- SiC (ceramic, β, sintered): linear thermal expansion coefficient (experimental) 4.1 10⁻⁶/K
- Ba8Ga14.5Sn31.5 (clathrate type I, 100 to 200 K): linear thermal expansion coefficient (experimental) 9.6 10⁻⁶/K
- Al2O3 (mean value used for cooling from the upper temperature, 298 to 1373 K): linear thermal expansion coefficient (experimental) 8.6 10⁻⁶/K
- Lu (along c, 300.8 K): linear thermal expansion coefficient (experimental) 20 10⁻⁶/K
- Ir (bulk value, 293 to 2173 K): linear thermal expansion coefficient (experimental) 7.9 10⁻⁶/K
- SiO2 (quartz, along c, 85 K): linear thermal expansion coefficient (experimental) 2.6 10⁻⁶/K
- Al2O3 (along c, 800 K): linear thermal expansion coefficient (experimental) 8 10⁻⁶/K
- Sn (tetragonal, along c): linear thermal expansion coefficient (experimental) 32 10⁻⁶/K